| formula | band gap [eV], experimental |
|---|---|
| ZnS (F-43m, zincblende, direct, 300 K) | 3.74 |
| B (approximate) | 1.5 |
| PdSe2 (indirect, bulk) | 0.5 |
| GaAs (subcell of triple-junction solar cell, rounded value) | 1.4 |